As measured, MgCu2 (adiabatic, from single-crystal elastic constants, 80 K) is found to have a bulk modulus of 90 GPa.
As measured, CaMoO4 (I41/a, scheelite, isothermal, K' fixed at 4, 298 K) is found to have a bulk modulus of 82 GPa.
As measured, Mo (Im-3m, bcc, 298 K) is found to have a bulk modulus of 273 GPa.
Bi1.8Pb0.4Sr1.85Ca2.05Cu3O10 (107 K superconductor) was studied experimentally, and its bulk modulus equals 73 GPa.